Measured properties

When Fe2SiO4 (Pnma, olivine, contains 3% MnO) is measured, the density is 4.318 g/cm³. When K2SO4 (orthorhombic, 291 K) is measured, the density is 2.67 g/cm³. Researchers measured TmP and found that its density is 7.669 g/cm³. When Pr2(SO4)3(H2O)8 (monoclinic) is measured, the density is 2.82 g/cm³. When Dy3Fe27.9V1.1H3.9 (C2/m, powder) is measured, the density is 8.006 g/cm³. When Gd2Si2O7 (Ce-doped) is measured, the density is 5.5 g/cm³. When Pb (cast) is measured, the density is 11.368 g/cm³. Researchers measured Na2SO3(H2O)7 and found that its density is 1.56 g/cm³. Researchers measured SiC (approximate, crystalline) and found that its density is 3.2 g/cm³. When K0.70Na0.36Ca0.01Cu6.97Fe0.02Al0.98Si9O24(OH)6(H2O)3.09 (ajoite) is measured, the density is 2.96 g/cm³. When La (fcc, 293 K) is measured, the density is 6.15 g/cm³. Researchers measured KOH (298 K) and found that its density is 2.06 g/cm³. When SrSn2Se4 (orthorhombic, calculated from X-ray cell) is measured, the density is 5.245 g/cm³. Researchers measured NaAl(SO4)2(H2O)6 (P21/c, tamarugite, calculated from X-ray cell) and found that its density is 2.066 g/cm³. When B (R-3m, β-rhombohedral) is measured, the density is 2.33 g/cm³. When AgFe3(SO4)2(OH)6 (argentojarosite) is measured, the density is 3.62 g/cm³. Researchers measured TiS2 (293 K) and found that its density is 3.22 g/cm³. When NaAlSi2O6(H2O) (Ia-3d, analcime) is measured, the density is 2.25 g/cm³. Researchers measured Tb2Pb3Sn3S12 (orthorhombic, calculated from X-ray cell) and found that its density is 6.143 g/cm³. Researchers measured Mn2B (I4/mcm, CuAl2 type, directly measured, not X-ray) and found that its density is 7.2 g/cm³. Researchers measured Tm2O3 (cubic, theoretical density) and found that its density is 8.83 g/cm³. When Ca4Mg(AsO3OH)2(AsO4)2(H2O)11 (P-1, picropharmacolite, measured specific gravity) is measured, the density is 2.58 g/cm³. Researchers measured CaMgPO4F (isokite, natural mineral, about 1.6 wt% SrO) and found that its density is 3.32 g/cm³. When BaZnSnS4 (orthorhombic, calculated from X-ray cell) is measured, the density is 4.019 g/cm³. Researchers measured Ag (initial density of shock-compression samples) and found that its density is 10.49 g/cm³. Researchers measured SiO2 (amorphous, fused silica, flame fused quartz, Type II) and found that its density is 2.203 g/cm³. When C (graphite, 293 K) is measured, the density is 2.216 g/cm³. Researchers measured Fe3O4 (specific gravity) and found that its density is 5.185 g/cm³. When K2LaCl5 (Ce-doped) is measured, the density is 2.89 g/cm³. When ZrO2 (P21/c, baddeleyite, calculated from X-ray cell) is measured, the density is 5.836 g/cm³. Researchers measured CaSO4(H2O)2 (gypsum, mineral specific gravity) and found that its density is 2.32 g/cm³. When S (monoclinic) is measured, the density is 1.98 g/cm³.